Measured properties

compound & method & melting point [K] \\
\hline
Al2O3 (ceramic, dense alumina, approximate) & experiment & 2323 \\
V & experiment & 2180 \\
Na2B4O7(H2O)10 & experiment & 348 \\
CuBr & experiment & 761 \\
PSBr3 & experiment & 310.8 \\
Nd & experiment & 1296 \\
Mg3Cd & experiment & 773 \\
MgTi2O5 & experiment & 1920 \\
Cr & experiment & 2164 \\
Ni (polycrystal, 99.9% pure, annealed) & experiment & 1728 \\
Be (polycrystal, I-70 grade) & experiment & 1560 \\
SiO2 (tridymite S) & experiment & 1933 \\
SeO3 (tetragonal) & experiment & 391.15 \\
Po & experiment & 527.2 \\
Bi2Te3 (R-3m, approximate) & experiment & 858 \\
Zr (β) & experiment & 2125 \\
CeSn3 & experiment & 1435 \\
Mg2Sn (fcc) & experiment & 1045 \\
Xe (solid) & experiment & 161.1 \\
Re & experiment & 3431 \\
NiCl2 (trigonal) & experiment & 1282 \\
NaNCS (orthorhombic) & experiment & 580.7 \\
H2 (solid, triple point) & experiment & 13.84 \\
Si0.7Ge0.3 (approximate) & experiment & 1485 \\
PH3 & experiment & 139.5 \\
TaC (approximate) & experiment & 4270 \\
TaBr5 & experiment & 528 \\
Bi2P4O13 (congruent) & experiment & 1083 \\
S (P21/c, β (monoclinic S8)) & experiment & 392.2 \\
UO2 (Fm-3m, fluorite, approximate) & experiment & 3120 \\
ZnTe & experiment & 1570 \\
Ge (Fd-3m, diamond) & experiment & 1219 \\